composition, source, elastic constant C44 [GPa]
"BeAl2O4 (chrysoberyl, Cr-doped)", measured, 145
"Li2SO4(H2O) (monoclinic, 298 K)", measured, 14
"Na (Im-3m, bcc)", measured, 4.26
"SiO2 (quartz, constant electric field)", measured, 57.94
"U (α, adiabatic, 298 K)", measured, 124.4
NaI (300 K), measured, 7.33
"NaCl (Fm-3m, rocksalt, adiabatic, 80 K)", measured, 13.32
RbCl (150 K), measured, 4.88
CdS (hexagonal), measured, 14.89
"Zn (hexagonal close-packed, shear modulus in slip system, equal to 1/s44)", measured, 40.01
GaSb, measured, 42
"Sn (I41/amd, white, 288 K)", measured, 21.93